Measured properties

| formula | density [g/cm³], lab-measured |
|---|---|
| CsBa2SnS4Cl (α, monoclinic, calculated from X-ray cell) | 4.17 |
| K2MnF3SO4 (Pbcn, X-ray density) | 2.87 |
| Al2O3 (γ (defect spinel)) | 3.65 |
| Ti (polycrystal, hcp) | 4.525 |